| compound | refractive index, measured |
|---|---|
| ZnS (at 1100 nm) | 2.29 |